The forbidden gap is 2.5 eV for gallium(II) sulfide (GaS) and 4.6 eV for La₃SnGa₅O₁₄.